| Compound | Band gap (eV) |
|---|---|
| SeTh | 0 |
| Pt5Th | 0 |